Laboratory data

formula, source, unit cell
"CuFe2O4 (H1_1 type, tetragonal)", measured, "a = 5.86 Å, c = 8.7 Å"
Se (hexagonal), measured, "a = 4.363 Å, c = 4.959 Å"